Values from experiment

- TeCl2 (against Te metal, for Te, 77 K): isomer shift (experimental) 0.5 mm/s
- FeS2 (Pa-3, pyrite, relative to iron foil, for Fe): isomer shift (experimental) 0.344 mm/s
- Fe2O3 (maghemite (γ), relative to alpha-Fe; sextet with 49.9 T field, for Fe, 300 K): isomer shift (experimental) 0.27 mm/s
- KAu(CN)2 (relative to Au/Pt source at 4.2 K, for Au, 4.2 K): isomer shift (experimental) 3.12 mm/s
- KMg3FeSi3O10(OH)2 (ferriphlogopite, relative to metallic iron; Fe3+, tetrahedral site, for Fe, 298 K): isomer shift (experimental) 0.17 mm/s
- CePt2 (130 keV transition, relative to Pt metal, for Pt, 4.2 K): isomer shift (experimental) -1.61 mm/s
- SnO2 (P42/mnm, rutile, crystalline; relative to CaSnO3 at room temperature, for Sn, 300 K): isomer shift (experimental) -0.02 mm/s
- Li3.59Ti2.83Fe0.13O7 (Pnma, ramsdellite, vs alpha-Fe; octahedral Fe(II), 20% subspectrum; electrochemically lithiated, for Fe): isomer shift (experimental) 0.96 mm/s
- Rh (relative to alpha-Fe; dilute 57Fe source atoms in this host, sign converted to absorber convention, for Fe, 298 K): isomer shift (experimental) 0.114 mm/s
- Fe3O4 (Fd-3m, powder, magnetite, against α-Fe at 298 K; site A, possibly non-stoichiometric, for Fe, 298 K): isomer shift (experimental) 0.3 mm/s
- Fe7Si8O22(OH)2 (grunerite, relative to metallic Fe; Fe2+ at M1 site, for Fe, 298 K): isomer shift (experimental) 1.16 mm/s
- FeS2 (Pa-3, pyrite, relative to α-Fe, natural mineral, for Fe): isomer shift (experimental) 0.32 mm/s
- Li7Sn2 (relative to BaSnO3, 4i site, for Sn, 298 K): isomer shift (experimental) 1.9 mm/s
- Fe2O3 (R-3c, hematite, against metallic Fe; weakly ferromagnetic state, for Fe, 298 K): isomer shift (experimental) 0.36 mm/s
- KI (129I, relative to CuI, for I): isomer shift (experimental) -0.04 mm/s
- KFe(Fe(CN)6) (soluble Prussian blue, low-spin Fe(II) site, against sodium nitroprusside, for Fe, 1.6 K): isomer shift (experimental) 0.33 mm/s